formula	unit cell (measured)
Hg (α (rhombohedral), hexagonal axes, 78 K)	a = 3.464 Å
KH2PO4 (tetragonal, 123 K)	c = 6.919 Å